Laboratory data

In the laboratory, PbS (Fm-3m, NaCl type, calorimetric) shows a Debye temperature of 225 K.
According to lab measurements, Sm (low-temperature limit, approximate) has a Debye temperature of 140 K.
In the laboratory, K shows a Debye temperature of 99.4 K.
In the laboratory, Ce (from specific heat at T near half the Debye temperature, calorimetric) shows a Debye temperature of 110 K.
In the laboratory, Ne (Fm-3m, fcc, low-temperature limit, calorimetric) shows a Debye temperature of 74 K.
In the laboratory, FeSb2 (from 270-560 K data) shows a Debye temperature of 327 K.
In the laboratory, Li (zero-temperature value, extrapolated from 4 K, elastic) shows a Debye temperature of 326.74 K.
According to lab measurements, Sm (calorimetric, 293 K) has a Debye temperature of 145 K.
According to lab measurements, Nb0.6Re0.1Zr0.1Hf0.1Ti0.1 (bcc, calorimetric) has a Debye temperature of 240 K.
In the laboratory, InP shows a Debye temperature of 301 K.
In the laboratory, La1.85Ca0.15CuO4 (calorimetric) shows a Debye temperature of 390 K.
According to lab measurements, HBr (solid, from low-temperature heat capacity, calorimetric) has a Debye temperature of 92 K.
According to lab measurements, Tb (low-temperature limit, calorimetric) has a Debye temperature of 176 K.
According to lab measurements, PdSc (Pm-3m, CsCl type, extrapolated to 0 K, calorimetric) has a Debye temperature of 310 K.
According to lab measurements, KCl (from sound velocities, elastic) has a Debye temperature of 246 K.
According to lab measurements, CsF (Fm-3m, NaCl type, elastic) has a Debye temperature of 157 K.
According to lab measurements, H2 (solid, non-cubic crystal, approximate average value, calorimetric) has a Debye temperature of 105 K.
According to lab measurements, Cr (limit T to 0 K, calorimetric) has a Debye temperature of 606 K.
In the laboratory, ZnS (β (cubic)) shows a Debye temperature of 340 K.
In the laboratory, Au (from specific heat at very low temperatures, calorimetric) shows a Debye temperature of 164 K.
In the laboratory, U (295 K) shows a Debye temperature of 160 K.
In the laboratory, Sc (α, value at 0 K, calorimetric) shows a Debye temperature of 345.3 K.
In the laboratory, U (Debye fit near T = 0.3 theta, calorimetric) shows a Debye temperature of 207 K.
In the laboratory, W (bcc, mean value) shows a Debye temperature of 310 K.
According to lab measurements, Cs (Debye fit near T = 0.3 theta, calorimetric) has a Debye temperature of 45 K.
In the laboratory, Co (from specific heat below 20 K, calorimetric) shows a Debye temperature of 443 K.
In the laboratory, Kr (solid, from measurements near half the Debye temperature) shows a Debye temperature of 60 K.
According to lab measurements, Ce (β (double hcp), calorimetric, 0 K) has a Debye temperature of 146 K.
According to lab measurements, VSi2 (calorimetric) has a Debye temperature of 560 K.
In the laboratory, Tm (elastic, 0 K) shows a Debye temperature of 200 K.
According to lab measurements, GaSb has a Debye temperature of 266 K.
According to lab measurements, La1.85Ca0.15CuO4 (ceramic, calorimetric) has a Debye temperature of 450 K.